## W0.74Re0.26 (polycrystal, 0.5 mm wire, 1273 K)
Measured results
resistivity: 55.5 μΩ cm

## NbB2 (P6/mmm, C32, hexagonal)
Measured results
resistivity: 12 μΩ cm

## TiAl3 (film, approximate value)
Measured results
resistivity: 20 μΩ cm

## Rh (electrical conductivity)
Measured results
resistivity: 4.5 μΩ cm

## Al0.996Cu0.004 (polycrystal, solid solution, quenched from 500 C solution treatment, 293 K)
Measured results
resistivity: 3.02 μΩ cm

## Ag (total resistivity, 99.999% pure or purer, 273.15 K)
Measured results
resistivity: 1.467 μΩ cm

## Au (273 K)
Measured results
resistivity: 2.08 μΩ cm

## Ni (99.8% purity, 293 K)
Measured results
resistivity: 8 μΩ cm

## Fe (polycrystal, wrought, typical routine product)
Measured results
resistivity: 10 μΩ cm

## La4Ni3O10 (total electrical conductivity, 973 K)
Measured results
resistivity: 10500 μΩ cm

## Cu0.7962Pd0.2038 (300 K)
Measured results
resistivity: 17.06 μΩ cm

## Y (298 K)
Measured results
resistivity: 57.1 μΩ cm

## Cu (fcc, 293 K)
Measured results
resistivity: 1.7 μΩ cm

## Sn (273 K)
Measured results
resistivity: 10.6 μΩ cm

## Be (293 K)
Measured results
resistivity: 3.21 μΩ cm

## Sn (film, electrodeposited from fluoborate solution, 298 K)
Measured results
resistivity: 11.4 μΩ cm

## Ag0.597Pd0.403 (60 wt% Ag, 400 K)
Measured results
resistivity: 22 μΩ cm

## Mo (300 K)
Measured results
resistivity: 5.55 μΩ cm

## W (ideally pure, 80 K)
Measured results
resistivity: 0.6 μΩ cm

## Pt0.73Ni0.27 (Pt-10 wt% Ni alloy)
Measured results
resistivity: 32 μΩ cm

## Eu (Im-3m, bcc)
Measured results
resistivity: 91 μΩ cm

## Cu0.7153Pd0.2847 (273 K)
Measured results
resistivity: 21.73 μΩ cm

## Tc (electrical conductivity, 273 K)
Measured results
resistivity: 17.9 μΩ cm

## CoSi2 (film, depends strongly on preparation)
Measured results
resistivity: 25 μΩ cm